formula & method & optical gap [eV] \\
\hline
MoO3 (Pnma, film, α, orthorhombic, CVD film annealed at 400 C, indirect allowed, UV-VIS spectrophotometry) & experiment & 2.7 \\
Se (amorphous, film, vacuum deposited) & experiment & 2.1 \\
CdTe (film, cubic, as-deposited, 50 ppm I in bath, optical absorption, 298 K) & experiment & 1.53 \\
WO3 (powder, monoclinic, indirect-type Tauc plot, untreated sample, diffuse reflectance Tauc plot) & experiment & 2.47 \\
BiOBr0.5I0.5 (powder, tetragonal, indirect, nanosheets about 15 nm thick, UV-Vis diffuse reflectance, 298 K) & experiment & 2.04 \\
ZnO (film, undoped, sputtered at 275 C, optical absorption) & experiment & 3.3 \\
TiO2 (I41/amd, film, anatase, Mn-doped, Mn/Ti 4 at.%, Tauc plot) & experiment & 3.41 \\
AgGaSnSe4 (298 K) & experiment & 1.7 \\
ZnO (film, direct allowed, Tauc plot) & experiment & 3.3 \\
ZnO (film, 8.1e+19 carriers per cm³, n-type, Cl-doped, 5.0 at% Cl, Burstein-Moss shifted, optical spectroscopy) & experiment & 3.44 \\
La2SiO5 (Pr3+ doped, diffuse reflectance) & experiment & 5.0 \\
Si (amorphous, film, hydrogenated a-Si:H, PECVD from silane with 5-15% hydrogen) & experiment & 1.7 \\